Experimental results

Experiments find that Ni0.909Zn0.091 (provisional value, well-annealed, 293 K) has a linear thermal expansion coefficient of 17.2 10⁻⁶/K. Experiments find that AlSb (F-43m, zincblende, 300 K) has a linear thermal expansion coefficient of 4 10⁻⁶/K.